Tantalum(III) nitride is a metal, with no band gap.

Tantala (E_g = 4.0 eV) is a wide-gap material.